Measured properties

When NH4H2PO4 (at 1058 nm, d14) is measured, the second-harmonic coefficient is 0.4 pm/V.
Researchers measured BiB3O6 (d22) and found that its second-harmonic coefficient is 2.5 pm/V.